Reported measurements

## MgAl2O4 (Fd-3m, spinel)
Experimental results
linear thermal expansion coefficient: 7.4 10⁻⁶/K

## Be2SiO4 (phenacite, average over axes, 300 K)
Experimental results
linear thermal expansion coefficient: 3 10⁻⁶/K

## InSb (provisional recommended value, 750 K)
Experimental results
linear thermal expansion coefficient: 6.2 10⁻⁶/K

## Zr(MoO4)2 (cubic, 298 to 673 K)
Experimental results
linear thermal expansion coefficient: -4.337 10⁻⁶/K

## TiN (298 to 573 K)
Experimental results
linear thermal expansion coefficient: 9.5 10⁻⁶/K

## Y3Al5O12 (garnet, doped with 1.0 wt% Nd3+, 298 K)
Experimental results
linear thermal expansion coefficient: 6.9 10⁻⁶/K

## YBa2Cu3O7 (approximate, along a, 300 K)
Experimental results
linear thermal expansion coefficient: 6 10⁻⁶/K

## ThGeO4 (I41/amd, β, zircon, along a, 293 to 793 K)
Experimental results
linear thermal expansion coefficient: 2.1 10⁻⁶/K

## Th (α, 298 to 773 K)
Experimental results
linear thermal expansion coefficient: 12 10⁻⁶/K

## Al (EC grade aluminum)
Experimental results
linear thermal expansion coefficient: 23 10⁻⁶/K

## SiC (P63mc, 6H, in the basal plane)
Experimental results
linear thermal expansion coefficient: 4.3 10⁻⁶/K

## MoSi2
Experimental results
linear thermal expansion coefficient: 7 10⁻⁶/K

## ThO2 (2000 K)
Experimental results
linear thermal expansion coefficient: 12.1 10⁻⁶/K

## Ta2O5 (film, protective dielectric coating)
Experimental results
linear thermal expansion coefficient: 2.45 10⁻⁶/K

## NbC (NaCl type, 273 to 773 K)
Experimental results
linear thermal expansion coefficient: 6 10⁻⁶/K

## Zn (hcp, 293 to 373 K)
Experimental results
linear thermal expansion coefficient: 31.2 10⁻⁶/K

## YPO4 (I41/amd, zircon, 298 to 1273 K)
Experimental results
linear thermal expansion coefficient: 5.7 10⁻⁶/K

## SiO2 (amorphous, 273 to 573 K)
Experimental results
linear thermal expansion coefficient: 0.627 10⁻⁶/K

## La (10 K)
Experimental results
linear thermal expansion coefficient: -0.45 10⁻⁶/K

## Al2TiO5 (pseudobrookite, along c)
Experimental results
linear thermal expansion coefficient: -1.4 10⁻⁶/K

## Yb (1000 K)
Experimental results
linear thermal expansion coefficient: 36.5 10⁻⁶/K

## Al2O3 (sapphire, in the basal plane)
Experimental results
linear thermal expansion coefficient: 7.5 10⁻⁶/K

## Si3N4 (manufacturer's data)
Experimental results
linear thermal expansion coefficient: 3.4 10⁻⁶/K

## U (α, along a, 293 to 773 K)
Experimental results
linear thermal expansion coefficient: 32.9 10⁻⁶/K

## W (fiber)
Experimental results
linear thermal expansion coefficient: 4.5 10⁻⁶/K

## C (Fd-3m, diamond, CVD, 298 K)
Experimental results
linear thermal expansion coefficient: 1 10⁻⁶/K

## CuGaSe2 (along c, 300 to 670 K)
Experimental results
linear thermal expansion coefficient: 5.2 10⁻⁶/K

## C (Fd-3m, diamond, 293 K)
Experimental results
linear thermal expansion coefficient: 0.87 10⁻⁶/K

## CaCO3 (typical value, in the basal plane)
Experimental results
linear thermal expansion coefficient: -6 10⁻⁶/K

## Y3Al5O12 (Nd-doped laser crystal)
Experimental results
linear thermal expansion coefficient: 7.7 10⁻⁶/K

## BeO (ceramic, ceramic of density 2.8 g/cm3, 298 to 573 K)
Experimental results
linear thermal expansion coefficient: 6.8 10⁻⁶/K

## TlBr (cubic)
Experimental results
linear thermal expansion coefficient: 51 10⁻⁶/K